{"formula": "CeSi2 (I41/amd, ThSi2 type)", "source": "experimental", "unit cell": "c = 13.9 Å"}
{"formula": "CuInSe2 (I-42d, chalcopyrite)", "source": "experimental", "unit cell": "a = 5.78 Å, c = 11.61 Å"}
{"formula": "Eu1.40Sr1.60Cu2O5.70 (orthorhombic)", "source": "experimental", "unit cell": "a = 3.74 Å, b = 11.32 Å, c = 20.05 Å"}
{"formula": "CoK2(PO3)4", "source": "experimental", "unit cell": "a = 11.13 Å, b = 12.58 Å, c = 7.64 Å"}
{"formula": "KIO3 (II (monoclinic), 434 K)", "source": "experimental", "unit cell": "a = 12.8 Å, b = 12.64 Å, c = 7.71 Å"}
{"formula": "GdBa2Cu3O7 (orthorhombic 123)", "source": "experimental", "unit cell": "b = 3.9 Å"}
{"formula": "NiFe2O4 (Fd-3m, spinel, synthetic)", "source": "experimental", "unit cell": "a = 8.34 Å"}
{"formula": "Rb2S (Fm-3m, C1 (fluorite type))", "source": "experimental", "unit cell": "a = 7.67 Å"}
{"formula": "(NH4)2ZnCl4 (phase I, normal (paraelectric) orthorhombic, above 406 K)", "source": "experimental", "unit cell": "a = 9.27 Å, b = 7.21 Å, c = 12.62 Å"}
{"formula": "Gd3Co11B4 (P6/mmm, Ce3Co11B4 type, 298 K)", "source": "experimental", "unit cell": "c = 9.84 Å"}
{"formula": "MnSiO3 (I41/a, tetragonal garnet)", "source": "experimental", "unit cell": "a = 11.77 Å, c = 11.64 Å"}
{"formula": "Ag2Tl2SnTe4 (polycrystal, tetragonal)", "source": "experimental", "unit cell": "a = 8.54 Å, c = 7.39 Å"}
{"formula": "LiAlSiO4 (high eucryptite)", "source": "experimental", "unit cell": "a = 10.55 Å, c = 11.22 Å"}
{"formula": "LaNbTiO6", "source": "experimental", "unit cell": "a = 10.93 Å, b = 7.57 Å, c = 5.45 Å"}
{"formula": "BaS2O3(H2O)", "source": "experimental", "unit cell": "a = 20.07 Å, b = 7.19 Å, c = 7.37 Å"}
{"formula": "Mg3B7O13Cl (F-43c, β-boracite (cubic), high-temperature phase, stable above 260 C)", "source": "experimental", "unit cell": "a = 12.1 Å"}
{"formula": "RbBe2(BO3)F2", "source": "experimental", "unit cell": "a = 7.7 Å, b = 4.44 Å, c = 7.09 Å"}
{"formula": "(NH4)2Mg2V10O28(H2O)16", "source": "experimental", "unit cell": "a = 8.87 Å, b = 10.88 Å, c = 11.08 Å"}
{"formula": "BaFCl (P4/nmm, PbFCl type)", "source": "experimental", "unit cell": "a = 4.39 Å"}
{"formula": "YbGaMgO4 (R-3m, (1,1)-type)", "source": "experimental", "unit cell": "c = 25.13 Å"}
{"formula": "CaF2 (Fm-3m, cubic fluorite)", "source": "experimental", "unit cell": "a = 5.46 Å"}
{"formula": "Ca2SiO4 (α' (orthorhombic), stabilised with 10% CaMgSiO4 and 4% K2O)", "source": "experimental", "unit cell": "a = 5.5 Å, b = 9.26 Å, c = 6.75 Å"}
{"formula": "CaZn2As2 (P-3m1, CaAl2Si2 type)", "source": "experimental", "unit cell": "a = 4.16 Å, c = 7.01 Å"}
{"formula": "YMnO3 (P63cm, hexagonal)", "source": "experimental", "unit cell": "a = 6.14 Å, c = 11.39 Å"}
{"formula": "CsMnPO4 (Pbn21 setting)", "source": "experimental", "unit cell": "a = 9.57 Å, b = 9.13 Å, c = 5.59 Å"}
{"formula": "Tl (α, hcp)", "source": "experimental", "unit cell": "a = 3.47 Å, c = 5.52 Å"}
{"formula": "ZrO2 (Fm-3m, cubic fluorite, in neutral atmosphere, 2683 K)", "source": "experimental", "unit cell": "a = 5.27 Å"}
{"formula": "SiO2 (α-cristobalite)", "source": "experimental", "unit cell": "a = 4.97 Å, c = 6.93 Å"}
{"formula": "Ca10(PO4)6(OH)1.6Cl0.4 (powder, apatite)", "source": "experimental", "unit cell": "a = 9.47 Å, c = 6.87 Å"}
{"formula": "BaMoO4 (tetragonal)", "source": "experimental", "unit cell": "a = 5.58 Å, c = 12.82 Å"}
{"formula": "Mg28Ge10O48", "source": "experimental", "unit cell": "a = 14.51 Å, b = 10.22 Å, c = 5.94 Å"}
{"formula": "OsTe2 (Pa-3, C2 (pyrite type))", "source": "experimental", "unit cell": "a = 6.38 Å"}